Reported measurements

| formula | unit cell, experimental |
|---|---|
| V3Ir (Pm-3n, Cr3Si type) | a = 4.79 Å |
| Na6Ge2S7 | a = 9.09 Å, b = 10.44 Å, c = 15.46 Å |
| ThSiO4 (I41/amd, α, zircon type (thorite), hydrothermal, post-treated) | a = 7.13 Å, c = 6.32 Å |
| CsNH2 (Pm-3m, CsCl type, high-temperature form, 323 K) | a = 4.06 Å |
| PrNi3In6 (LaNi3In6 type) | a = 4.34 Å, b = 7.54 Å, c = 12.04 Å |
| MoS2Eu0.74(NH3)2.1 | a = 3.2 Å |
| CdSiO3 | a = 15.04 Å, b = 7.1 Å, c = 6.96 Å |
| Ba(UO2)6O4(OH)6(H2O)8 (billietite) | a = 12.07 Å, b = 30.17 Å, c = 7.14 Å |
| Sr5(PO4)3Cl (apatite) | a = 9.87 Å, c = 7.19 Å |
| Hf2SC (MAX phase) | a = 3.36 Å, c = 11.99 Å |
| NbBr5 (orthorhombic) | b = 12.92 Å |
| CeLiGe2 (CaLiGe2 type) | a = 7.82 Å, b = 3.96 Å, c = 10.75 Å |
| RbHSO4 (non-polar phase above Curie point) | a = 14.36 Å, b = 4.62 Å, c = 14.81 Å |
| Cu2ZnSiSe4 (orthorhombic, wurtzite-derived) | a = 7.83 Å |
| Al2Cu (tetragonal) | a = 6.05 Å, c = 4.87 Å |
| SrZn(SeO3)2 (monoclinic) | a = 4.48 Å, b = 14.76 Å, c = 9.43 Å |
| NbAl3 (I4/mmm, TiAl3 type (DO22)) | a = 3.85 Å |
| Co(NH3)5(H2O)(SO4)(ClO3) (K2PtCl6 type) | a = 10.73 Å |
| PuPO4 (monoclinic) | a = 6.73 Å, b = 7 Å, c = 6.42 Å |
| Ag2S (acanthite (beta), P21/n setting) | a = 4.23 Å, b = 6.91 Å, c = 7.87 Å |
| LaMnO3 (orthorhombic perovskite) | a = 5.54 Å |
| V2C (hexagonal, Mo2C type) | a = 2.88 Å |
| TlSmSe2 (R-3m, α-NaFeO2 type) | a = 4.27 Å, c = 23.1 Å |
| K3NbO8 (K3CrO8 type) | a = 6.79 Å, c = 7.88 Å |
| NaY9(SiO4)6O2 (P63/m, apatite) | a = 9.33 Å, c = 6.76 Å |
| Yb2PdGe3 (P63/mmc, powder, Lu2CoGa3 type, grown from In flux) | a = 8.47 Å, c = 8.15 Å |
| Ni57.8P4.8Sn37.4 (P63/mmc, Ni3Sn2 HT, InNi2 type, solid solution equilibrated at 850 C) | a = 4.04 Å, c = 5.16 Å |
| Cu(In0.75Ga0.25)(Se0.85S0.15)2 (I-42d, film, chalcopyrite) | a = 5.7 Å, c = 11.4 Å |
| YbBa2Cu3O7 (orthorhombic) | c = 11.61 Å |
| Nd1.1088Fe4B4 (Fe-B sublattice subcell of composite structure, 298 K) | c = 3.91 Å |
| Cr3C2 (orthorhombic) | c = 2.83 Å |
| Cs11O3Rb2 (I, Rb/Cs ratio not determined analytically, 223 K) | a = 42.31 Å, b = 9.19 Å, c = 24.16 Å |